Ho (hexagonal close-packed, 298 K) by measurement -> heat capacity 6.83 cal/(mol K)
Au (298 K) by measurement -> heat capacity 6.2 cal/(mol K)
La (298.15 K) by measurement -> heat capacity 6.36 cal/(mol K)
P (white, 282 K) by measurement -> heat capacity 5.89 cal/(mol K)
Fe3C (Pnma, cementite, 298 K) by measurement -> heat capacity 25.3 cal/(mol K)
TiC (Fm-3m, B1) by measurement -> heat capacity 7.987 cal/(mol K)
NiO (296.68 K) by measurement -> heat capacity 10.56 cal/(mol K)
Yb2(SO4)3(H2O)8 (C2/c, 300 K) by measurement -> heat capacity 139.9 cal/(mol K)
Bi (298 K) by measurement -> heat capacity 6.22 cal/(mol K)
Zn (tabulated as Cv, said usable as Cp, 300 K) by measurement -> heat capacity 6 cal/(mol K)
Pr (293 K) by measurement -> heat capacity 6.37 cal/(mol K)
Ce (SOL-C, 298 K) by measurement -> heat capacity 6.428 cal/(mol K)
MnSi (293 K) by measurement -> heat capacity 10.99 cal/(mol K)
Ta2O5 (β, 298 K) by measurement -> heat capacity 32.3 cal/(mol K)
ZrO2 (298 K) by measurement -> heat capacity 13.42 cal/(mol K)
KClO3 by measurement -> heat capacity 24.8 cal/(mol K)